Measured properties

According to lab measurements, YBa2Cu3O7 (film, at 87 GHz; oxygen content 7-δ, δ not stated; unirradiated epitaxial film, in the basal plane, 100 K) has a resistivity of 128 μΩ cm.
According to lab measurements, Nd0.7Sr0.3CoO3 (Pnma, ceramic, orthorhombic GdFeO3-type perovskite, total conductivity in air, metallic composition, oxygen content 3-delta, 1073 K) has a resistivity of 700.57 μΩ cm.
In the laboratory, Sr (polycrystal, 78.2 K) shows a resistivity of 5 μΩ cm.
According to lab measurements, Zr (P63/mmc, polycrystal, α (hcp), 298 K) has a resistivity of 41.5 μΩ cm.